Measured properties

composition	thermal conductivity (experimental) [W/(m K)]
SnSe0.87S0.1I0.03 (polycrystal, n-type, parallel to pressing direction, 773 K)	0.3
Mg2SiO4 (forsterite, 295 K)	5.15